Laboratory data

BaFe1.95Cr0.05As2 (I4/mmm, powder, ThCr2Si2 type, tetragonal, to collapsed tetragonal, approximate, 298 K) was studied experimentally, and its transition pressure equals 17 GPa.